Values from experiment

composition & method & density [g/cm³] \\
\hline
Pb4Fe(AsO3)2Cl4(H2O)2 (P-1, nealite, calculated from X-ray cell) & experiment & 5.9 \\